{"formula": "Ca5(PO4)3(OH) (film, hydroxyapatite, 2p3/2, C 1s at 284.6 eV, for Ca)", "source": "measured", "core-level binding energy [eV]": 347.3}
{"formula": "DySb (4f, final state 5I8, relative to Fermi level, for Dy)", "source": "measured", "core-level binding energy [eV]": 10.3}
{"formula": "FeS2 (film, 2p3/2, component in mixed corrosion film on steel, for Fe)", "source": "measured", "core-level binding energy [eV]": 706.91}
{"formula": "Co2O3 (2p3/2, for Co)", "source": "measured", "core-level binding energy [eV]": 779.2}
{"formula": "WO3 (powder, monoclinic, 4f5/2, W6+ component, annealed in pure H2, slightly reduced surface, for W)", "source": "measured", "core-level binding energy [eV]": 37.5}
{"formula": "KCl (2p3/2, for K)", "source": "measured", "core-level binding energy [eV]": 292.5}
{"formula": "H8ThMo12O42 (3d5/2, C 1s = 285 eV reference, hydration state undefined in vacuum, for Mo)", "source": "measured", "core-level binding energy [eV]": 233.5}
{"formula": "In(OH)3 (3d5/2, for In)", "source": "measured", "core-level binding energy [eV]": 445}
{"formula": "La (5p1/2, for La)", "source": "measured", "core-level binding energy [eV]": 19.3}
{"formula": "Pt (N6 (4f5/2), for Pt)", "source": "measured", "core-level binding energy [eV]": 74}
{"formula": "Ag0.49Au0.51 (3p3/2, for Ag)", "source": "measured", "core-level binding energy [eV]": 573}
{"formula": "GaAs ((100) face, 3d, C 1s at 284.6 eV, for Ga)", "source": "measured", "core-level binding energy [eV]": 18.5}
{"formula": "LiBr (3p1/2, for Br)", "source": "measured", "core-level binding energy [eV]": 189.2}
{"formula": "ZrO2 (3d5/2, C 1s set at 284.9 eV, for Zr)", "source": "measured", "core-level binding energy [eV]": 182.2}
{"formula": "Cr (2p, for Cr)", "source": "measured", "core-level binding energy [eV]": 574.3}
{"formula": "TiO2 (film, Ti 2p3/2, oxide formed on nc-TiC/a-C(Al) coating annealed in air, for Ti)", "source": "measured", "core-level binding energy [eV]": 458.6}
{"formula": "Cr (3p1/2, relative to Fermi level, for Cr)", "source": "measured", "core-level binding energy [eV]": 42.2}
{"formula": "NaCl (2p, C 1s = 285.0 eV reference, for Cl)", "source": "measured", "core-level binding energy [eV]": 199.1}
{"formula": "La1.85Ba0.15CuO4 (1s (K), for O)", "source": "measured", "core-level binding energy [eV]": 528.5}
{"formula": "InSb (3d5/2, for Sb)", "source": "measured", "core-level binding energy [eV]": 528}
{"formula": "RuO2 (P42/mnm, rutile, 3d5/2, bulk component, for Ru)", "source": "measured", "core-level binding energy [eV]": 280.71}
{"formula": "Gd (4p3/2, for Gd)", "source": "measured", "core-level binding energy [eV]": 270.9}
{"formula": "Tl (4p3/2, for Tl)", "source": "measured", "core-level binding energy [eV]": 609.5}
{"formula": "U (4f7/2, for U)", "source": "measured", "core-level binding energy [eV]": 376.6}
{"formula": "Na2SeO4 (3d5/2, for Se)", "source": "measured", "core-level binding energy [eV]": 60.6}
{"formula": "NiO (film, 2p3/2 main component, film deposited at 19.4% O2, C 1s at 284.8 eV, for Ni)", "source": "measured", "core-level binding energy [eV]": 854.15}
{"formula": "Tc (4s, for Tc)", "source": "measured", "core-level binding energy [eV]": 69.6}
{"formula": "Li (1s, for Li)", "source": "measured", "core-level binding energy [eV]": 54.9}
{"formula": "Fe2O3 (Fe 2p1/2, for Fe)", "source": "measured", "core-level binding energy [eV]": 724.5}
{"formula": "GaN (film, 1s; as-grown surface with C and O, C 1s at 285.6 eV, for N)", "source": "measured", "core-level binding energy [eV]": 397.7}
{"formula": "ZnSe (Se 3p3/2, for Se)", "source": "measured", "core-level binding energy [eV]": 159.7}
{"formula": "Li2Si2O5 (O 1s, non-bridging oxygen, crystalline, C 1s at 284.8 eV, for O)", "source": "measured", "core-level binding energy [eV]": 530.7}